| formula | unit cell, experimental |
|---|---|
| Co (Fm-3m, β, fcc, extrapolated to room temperature, 298 K) | a = 3.54 Å |